Values from experiment

Experiments find that CdTe (p-type, Br2-methanol-etched surface, with Cu) has a Schottky barrier for holes of 0.65 eV. Experiments find that C (Fd-3m, diamond, intrinsic CVD layer on p+ substrate, oxygen-terminated, approximate thermionic emission analysis, with Au, 298 K) has a Schottky barrier for holes of 0.98 eV. Experiment gives Ge (interface Fermi level above valence band maximum, with Au) a Schottky barrier for holes of 0.07 eV. Experiments find that SiC ((0001) face, 6H, p-type, not corrected for image-force lowering, with Ni) has a Schottky barrier for holes of 1.85 eV.